{"formula": "Cr4(OH)6(NH3)12(S2O6)3(H2O)4 (P21/n setting)", "source": "lab-measured", "monoclinic angle β [°]": 98.69}
{"formula": "Cu2Mg2(PO4)2(OH)2(H2O)5 (nissonite)", "source": "lab-measured", "monoclinic angle β [°]": 99.62}